Experimental results

Hf4(OH)8(CrO4)4(H2O) (average, for Cr-O) | measured | bond length 1.65 Å
HfSiO4 (I41/amd, hafnon, zircon type, shorter 4 of 8 bonds, for Hf-O) | measured | bond length 2.115 Å
Pr (α, for Pr-Pr, 293 K) | measured | bond length 3.64 Å
Cu1.8Mo6S8 (P-1, triclinic, Cu pair on site 1, for Cu-Cu, 250 K) | measured | bond length 2.58 Å
SnPb2O4 (Pbam, powder, for Sn-O) | measured | bond length 2.045 Å
SrCl2 (Fm-3m, fluorite, for Sr-Cl) | measured | bond length 3.02 Å
SiO2 (quartz, tetrahedral metal coordination, for Si-O) | measured | bond length 1.607 Å
GeTe (distorted NaCl, three nearest neighbours; three more at 3.16 A, for Ge-Te) | measured | bond length 2.86 Å
Ag5SbS4 (stephanite, for Sb-S) | measured | bond length 2.47 Å
LaMnO3 (Pnma, orthorhombic perovskite, Mn-O(II), long bond of distorted octahedron, for Mn-O, 4.2 K) | measured | bond length 2.187 Å
Ba2BiSbO6 (ordered perovskite, for Bi-O) | measured | bond length 2.3 Å
NdOCl (P4/nmm, PbFCl type, for Nd-O) | measured | bond length 2.351 Å
K2PrI5 (mean distance, seven-coordinate Pr, for Pr-I) | measured | bond length 3.212 Å
Na7K7Be14P14O56(H2O)20 (P321, powder, beryllophosphate-H (BPH), for K-O) | measured | bond length 2.8 Å
Ti (P63/mmc, α, hcp, for Ti-Ti) | measured | bond length 2.9 Å
NaSb (for Sb-Sb) | measured | bond length 2.845 Å